compound, source, electron mobility [cm²/(V s)]
"CdSe (purest material available, drift, 300 K)", measured, 800
"AlSb (4.7e+16 carriers per cm³, n-type, Te-doped, Hall, 77 K)", measured, 700